Reported measurements

| composition | monoclinic angle β [°], measured |
|---|---|
| La0.9Sr0.1Ga0.8Mg0.2O2.85 (monoclinic perovskite, 298 K) | 90.06 |
| Mn(PO3)2 | 107.23 |